{"formula": "MnSb (NiAs type, 298 K)", "source": "lab-measured", "standard entropy [cal/(mol K)]": 22.1}
{"formula": "VC0.887 (S298 - S0, without zero-point entropy, 298 K)", "source": "lab-measured", "standard entropy [cal/(mol K)]": 6.61}
{"formula": "NaAlSi3O8 (albite, 298 K)", "source": "lab-measured", "standard entropy [cal/(mol K)]": 49.2}
{"formula": "LiNO2 (298 K)", "source": "lab-measured", "standard entropy [cal/(mol K)]": 23}
{"formula": "CaSO4 (α, soluble, 298 K)", "source": "lab-measured", "standard entropy [cal/(mol K)]": 25.9}
{"formula": "Ca(PO3)2 (β, 298 K)", "source": "lab-measured", "standard entropy [cal/(mol K)]": 35.05}
{"formula": "TiS2 (298 K)", "source": "lab-measured", "standard entropy [cal/(mol K)]": 18.73}
{"formula": "Mn (298 K)", "source": "lab-measured", "standard entropy [cal/(mol K)]": 7.3}
{"formula": "Th3P4 (298 K)", "source": "lab-measured", "standard entropy [cal/(mol K)]": 53}
{"formula": "Sb2O3 (valentinite, orthorhombic, 298 K)", "source": "lab-measured", "standard entropy [cal/(mol K)]": 29.4}
{"formula": "BeO (hexagonal)", "source": "lab-measured", "standard entropy [cal/(mol K)]": 3.37}
{"formula": "VC0.887 (S(298.15 K) - S(0 K), 298.15 K)", "source": "lab-measured", "standard entropy [cal/(mol K)]": 6.61}